Reported measurements

compound & method & Curie temperature [K] \\
\hline
ErMn2Ge2 (low-temperature ferromagnetic phase; antiferromagnetic above this) & experiment & 8.5 \\